The valence and conduction bands of Cu2PbGeS4 are separated by around 1.55 eV. The conduction band of Na2BaSnS4 lies about 3.27 eV above its valence band. What is the band gap of RbTaGeS5? It is approximately 1.92 eV. La2S3's band gap is around 2.8 eV.